Task: give the experimental result for Ne (solid, effective value at T near half the Debye temperature, calorimetric).
Answer: Debye temperature 60 K

Q: What Debye temperature has been measured for Zn (low-temperature limit, electronic term subtracted, calorimetric)?
A: 303 K.

Q: What Debye temperature has been measured for Mg58.5Cu30.5Y11 (amorphous, elastic)?
A: 292 K.

Task: give the experimental result for LaB6 (diffraction).
Answer: Debye temperature 710 K

Task: give the experimental result for BN (F-43m, zinc blende, low-temperature limit, from measured elastic moduli, elastic).
Answer: Debye temperature 1930 K

Task: give the experimental result for Re (low-temperature limit, calorimetric).
Answer: Debye temperature 450 K

Task: give the experimental result for Sn (low-temperature limit, approximate).
Answer: Debye temperature 200 K

Q: What Debye temperature has been measured for Al63.5Cu24.5Fe12 (icosahedral quasicrystal)?
A: 539 K.

Task: give the experimental result for Nb.
Answer: Debye temperature 280 K

Q: What Debye temperature has been measured for Th0.9989U0.0011 (calorimetric)?
A: 162 K.

Q: What Debye temperature has been measured for Pb0.47Sn0.53Te (Fm-3m, NaCl structure, from room-temperature elastic constants, elastic)?
A: 180 K.

Task: give the experimental result for LuGa3 (Grüneisen-Bloch fit to resistivity, resistivity).
Answer: Debye temperature 187 K

Q: What Debye temperature has been measured for LiCl (Fm-3m, NaCl type, from X-ray Debye-Waller factors, diffraction)?
A: 387 K.

Q: What Debye temperature has been measured for Ca0.07Ba0.23Co3.95Ni0.05Sb12 (Im-3, polycrystal, filled skutterudite, 96% dense, ball milled and hot pressed, elastic, 298 K)?
A: 311 K.

Task: give the experimental result for ZnSe (F-43m, zinc blende, 298 K).
Answer: Debye temperature 339 K

Task: give the experimental result for NbN0.81C0.09 (Fm-3m, B1, computed per mole of metal atoms, not per mole of all atoms, calorimetric).
Answer: Debye temperature 323 K

Q: What Debye temperature has been measured for Pb0.884Cd0.116Te (cation site, from mean-square displacements, diffraction)?
A: 114 K.

Task: give the experimental result for LaN (Fm-3m, B1, computed per mole of metal atoms only, calorimetric).
Answer: Debye temperature 300 K

Q: What Debye temperature has been measured for HgTe (F-43m, sphalerite, 0 K)?
A: 142 K.

Q: What Debye temperature has been measured for CeB6?
A: 747 K.

Task: give the experimental result for SiO2 (amorphous, vitreous, from low-temperature elastic constants, elastic).
Answer: Debye temperature 495 K

Q: What Debye temperature has been measured for Zn (calorimetric, 4 K)?
A: 308 K.

Task: give the experimental result for NaCl (Fm-3m, NaCl type, calorimetric).
Answer: Debye temperature 288 K

Q: What Debye temperature has been measured for RbI (from measurements near half the Debye temperature)?
A: 122 K.